Reported measurements

CaF2 (Fm-3m, fluorite, 500 g load) | lab-measured | Knoop hardness 158 kgf/mm²
SiO2 (amorphous, synthetic quartz glass) | lab-measured | Knoop hardness 650 kgf/mm²
KBr (rocksalt) | lab-measured | Knoop hardness 7 kgf/mm²
Al2O3 (ceramic, 100 g load, 298 K) | lab-measured | Knoop hardness 2360 kgf/mm²